## Co (P63/mmc, hcp)
Lab-measured results
Young's modulus: 205.94 GPa

## Ir (Fm-3m, fcc (A1), in tension)
Lab-measured results
Young's modulus: 510 GPa

## Al (typical textbook value)
Lab-measured results
Young's modulus: 70 GPa

## BeO (ceramic, substrate ceramic)
Lab-measured results
Young's modulus: 320 GPa

## SiC (F-43m, 3C)
Lab-measured results
Young's modulus: 448 GPa

## Al6Si2O13 (ceramic, mullite, sintered, 3-10% porosity)
Lab-measured results
Young's modulus: 150 GPa

## Al (fibre)
Lab-measured results
Young's modulus: 69 GPa

## BaTiO3 (298 K)
Lab-measured results
Young's modulus: 97 GPa

## Co75Si15B10 (amorphous, approximate value)
Lab-measured results
Young's modulus: 150 GPa

## C (monolayer, graphene, in the basal plane)
Lab-measured results
Young's modulus: 1010 GPa

## Al2O3 (R-3c, ceramic, dense, fine-grained)
Lab-measured results
Young's modulus: 400 GPa

## PbTiO3 (tetragonal, c domain, out-of-plane polarization, along c)
Lab-measured results
Young's modulus: 50.3 GPa

## Al2O3 (whisker, tensile modulus along whisker axis)
Lab-measured results
Young's modulus: 430 GPa

## Al67Ti25Ni8 (Pm-3m, L1_2)
Lab-measured results
Young's modulus: 200 GPa

## Al2O3 (ceramic, porosity below 2%)
Lab-measured results
Young's modulus: 416 GPa

## Mg (P63/mmc, hcp, dynamic, 99.98% Mg)
Lab-measured results
Young's modulus: 44 GPa

## Co0.5049Al0.4930 (Pm-3m, polycrystal, B2, 1303 K)
Lab-measured results
Young's modulus: 216 GPa

## Au (Fm-3m, polycrystal, fcc, random crystal orientations)
Lab-measured results
Young's modulus: 82.7 GPa

## W2C (hexagonal)
Lab-measured results
Young's modulus: 421 GPa

## SiC (ceramic, sintered, density 3.1 g/cm3, 298 K)
Lab-measured results
Young's modulus: 410 GPa

## Ta (polycrystal, 473 K)
Lab-measured results
Young's modulus: 183 GPa

## Si (polycrystal, indentation modulus, bulk Siemens polysilicon)
Lab-measured results
Young's modulus: 157 GPa

## Si (derived from measured stiffness coefficients, along [111])
Lab-measured results
Young's modulus: 186.5 GPa

## NiAl (β, along [111])
Lab-measured results
Young's modulus: 290 GPa